{"formula": "NaF (approximate)", "source": "experimental", "band gap [eV]": 11.5}
{"formula": "CdO (Fm-3m, rock-salt, indirect, 298 K)", "source": "experimental", "band gap [eV]": 0.8}
{"formula": "P (red)", "source": "experimental", "band gap [eV]": 1.5}
{"formula": "AlAs (indirect)", "source": "experimental", "band gap [eV]": 2.1}
{"formula": "CuInSe2 (I-42d, chalcopyrite)", "source": "experimental", "band gap [eV]": 0.9}
{"formula": "ZnSnP2 (298 K)", "source": "experimental", "band gap [eV]": 1.4}
{"formula": "AlSb (indirect, 300 K)", "source": "experimental", "band gap [eV]": 1.6}
{"formula": "Ga0.5In0.5P (film, completely disordered group-III sublattice, grown on (-111) GaAs, photoluminescence, 298 K)", "source": "experimental", "band gap [eV]": 1.9}